Laboratory data

## U5Sn4
Measured results
density: 13 g/cm³

## Fe3Al4(PO4)4(OH)6(H2O)2 (P-1, gormanite, specific gravity)
Measured results
density: 3.1 g/cm³